Pt (700 K) by measurement -> thermal conductivity 0.723 W/(cm K)
SiC (ceramic, pressureless sintered, density 3.00 g/cm3, 298 K) by measurement -> thermal conductivity 0.43 W/(cm K)
Mg2Al4Si5O18 (ceramic, cordierite, 1273 K) by measurement -> thermal conductivity 0.021 W/(cm K)
Ni (at least 99.9% pure, 1000 K) by measurement -> thermal conductivity 0.718 W/(cm K)
PbS (300 K) by measurement -> thermal conductivity 0.024 W/(cm K)
Zn (commercial purity, typical value, 298 K) by measurement -> thermal conductivity 1.1 W/(cm K)
C (Fd-3m, diamond, type I, provisional value, 373.2 K) by measurement -> thermal conductivity 7.03 W/(cm K)
Ce (polycrystal, provisional value, 273.2 K) by measurement -> thermal conductivity 0.108 W/(cm K)
U0.926Y0.074O2 (ceramic, 95.3% dense, 771.2 K) by measurement -> thermal conductivity 0.0372 W/(cm K)
SiC (β, 300 K) by measurement -> thermal conductivity 4 W/(cm K)
Al2O3 (ceramic, alumina substrate, density 3.89 g/cm3) by measurement -> thermal conductivity 0.37 W/(cm K)
Ge (Fd-3m, diamond, 1210 K) by measurement -> thermal conductivity 0.173 W/(cm K)